## Eu (enthalpy of formation of monatomic gas)
Experimental results
cohesive energy: 178 kJ/mol

## Pt (enthalpy of atomization at 298 K, from standard state, 298 K)
Experimental results
cohesive energy: 565.7 kJ/mol

## S (rhombic, standard enthalpy of atomisation from standard state, not 0 K)
Experimental results
cohesive energy: 276.98 kJ/mol

## C (standard enthalpy of atomisation)
Experimental results
cohesive energy: 715 kJ/mol

## Be (standard enthalpy of atomisation)
Experimental results
cohesive energy: 326 kJ/mol

## K (atomisation enthalpy at 298 K, from the element's standard state, 298 K)
Experimental results
cohesive energy: 89.62 kJ/mol

## Dy (P63/mmc, A3)
Experimental results
cohesive energy: 294 kJ/mol

## Na (atomisation enthalpy)
Experimental results
cohesive energy: 109 kJ/mol

## Zr (standard sublimation enthalpy, 298 K)
Experimental results
cohesive energy: 610 kJ/mol

## Ca (sublimation enthalpy to atoms at 298 K, 298 K)
Experimental results
cohesive energy: 178.2 kJ/mol

## K (atomization enthalpy at 0 K, 0 K)
Experimental results
cohesive energy: 90 kJ/mol

## Cr (enthalpy of sublimation)
Experimental results
cohesive energy: 397 kJ/mol